Reported measurements

Researchers measured MgFe2O4 (Fd-3m, spinel, fraction of Mg on A sites 0.12) and found that its unit cell is a = 8.395 Å. When LiGaS2 is measured, the unit cell is a = 6.519 Å. When TiCo2 (P63/mmc, C36, Co-rich) is measured, the unit cell is a = 4.72 Å, c = 15.39 Å. Researchers measured Na1.25FePO4F (orthorhombic) and found that its unit cell is a = 5.204 Å, b = 13.91 Å, c = 11.478 Å. Researchers measured CoBr2(H2O)2 (298 K) and found that its unit cell is a = 7.63 Å, b = 8.77 Å, c = 3.765 Å. When PbPt3 (Pm-3m, AuCu3 I type (L1_2)) is measured, the unit cell is a = 4.05 Å. Researchers measured K2Cr3Cl2F6 and found that its unit cell is a = 6.726 Å, b = 11.157 Å, c = 7.391 Å. Researchers measured MnSi1.7 (tetragonal) and found that its unit cell is a = 5.49 Å, c = 112.42 Å. When La0.9Sr0.1Ga0.5Ni0.5O3 (ceramic, hexagonal distorted perovskite, LaNiO3 type, subcell; possible superlattice with doubled c) is measured, the unit cell is c = 6.634 Å. Researchers measured Cd(NO3)2(H2O)4 (orthorhombic) and found that its unit cell is a = 5.83 Å, b = 25.75 Å, c = 10.99 Å. When Mg(NO3)2(H2O)6 (nitromagnesite) is measured, the unit cell is a = 6.194 Å, b = 12.707 Å, c = 6.6 Å. When Cu8Bi12S22 (hodrushite) is measured, the unit cell is a = 27.21 Å, b = 3.93 Å, c = 17.58 Å.